Laboratory data

compound, source, unit cell
"Pu (delta-prime, body-centered tetragonal, 738 K)", measured, "a = 3.34 Å, c = 4.44 Å"